Q: What effective paramagnetic moment has been measured for GdFe4P12 (Im-3, filled skutterudite, Curie-Weiss fit above 100 K, per formula unit, for Gd)?
A: 7.6 μB.

Q: What effective paramagnetic moment has been measured for Cs2ReCl6 (effective moment at 300 K, for Re, 300 K)?
A: 3.4 μB.

Q: What effective paramagnetic moment has been measured for CeAu2Si2 (for Ce)?
A: 2.4 μB.

Q: What effective paramagnetic moment has been measured for Na2CrF4 (for Cr, 298 K)?
A: 4.7 μB.